| formula | static permittivity, experimental |
|---|---|
| Ba0.8Na0.4Nb2O6 (orthorhombic (mm2), along c) | 50 |
| Ba2NaNb5O15 (constant stress (free), along a, 303 K) | 246 |
| Ta2O5 (amorphous, film, approximate value) | 25 |
| LiBr (Fm-3m, NaCl structure, 500 Hz to 20 MHz, 300 K) | 13.28 |
| CdSe (6mm, constant stress, along c, 298 K) | 10.6 |
| ZnS (zincblende, wurtzite, 300 K) | 8.9 |
| K3Li2Nb5O15 (unclamped, along c) | 100 |
| ZnO (point group 6mm, along 39° from c) | 8.6 |
| BaTiO3 (ceramic, polarized ceramic) | 1700 |
| K0.35Na0.65Ba2Nb5O15 (along c, 298 K) | 47 |
| Ca0.3Li0.35Sm0.35TiO3 (ceramic, orthorhombic perovskite, microwave frequency) | 114 |
| CaF2 (Fm-3m, fluorite) | 7.1 |
| Ba(Dy0.5Ta0.5)O3 (ceramic, at microwave frequency) | 34 |
| Ba10Ta7.52Ti0.6O30 (ceramic, microwave frequency) | 34 |
| V2O5 | 13.8 |
| Al2O3 (R-3c, film, α, at 1 kHz, aerosol-deposited at room temperature) | 9.8 |
| LiNbO3 (R3c, along c) | 29.16 |
| K0.1Na0.9Ba2Nb5O15 (along c, 298 K) | 47 |
| ThO2 (ceramic, at 1 MHz) | 18.9 |
| Na0.5K0.5NbO3 (film, perovskite, at 1 MHz, 1.3 um film on SiO2/Si(001)) | 107.2 |
| BaTiO3 (film, at 1 kHz, poled polycrystalline film on stainless steel, annealed 1200 C) | 2600 |
| Al2O3 (microwave substrate, nominal value, used at 3 GHz) | 9.9 |
| AlSb (300 K) | 12.04 |
| YVO4 (at 16.3 GHz, in the basal plane, 300 K) | 9.36 |